Reported measurements

Experiment gives HfC a shear modulus of 221 GPa.
Experiments find that W (isotropic average from single-crystal elastic constants, 673 K) has a shear modulus of 153.9 GPa.